Reported measurements

As measured, Mo (Mo 3d5/2, for Mo) is found to have a core-level binding energy of 227.9 eV.

As measured, Cu (Cu 2p3/2, for Cu) is found to have a core-level binding energy of 932.67 eV.

As measured, La0.95Ce0.05MnO3 (powder, perovskite, Mn 2p, lowest of three fitted components; nominal composition, A-site deficient, for Mn) is found to have a core-level binding energy of 641.6 eV.

Rb (M4, for Rb) was studied experimentally, and its core-level binding energy equals 112 eV.

As measured, La0.90Sr0.10CrO3 (1s, C 1s at 284.8 eV, for O) is found to have a core-level binding energy of 529.3 eV.

As measured, LiNi0.8Co0.1Mn0.1O2 (2p3/2, Mn4+, C 1s = 284.6 eV, for Mn) is found to have a core-level binding energy of 641.8 eV.

As measured, TiO2 (film, 2p3/2, surface oxide on Ti-Fe multilayer, for Ti) is found to have a core-level binding energy of 458.4 eV.

BiFeO3 (O 1s, oxygen-metal bond, lightly Gd-doped sample, for O) was studied experimentally, and its core-level binding energy equals 529.1 eV.